Reported measurements

Experiments find that TlBa2CaCu2O7 (optimal Tc, nominal oxygen content) has a superconducting temperature of 103 K.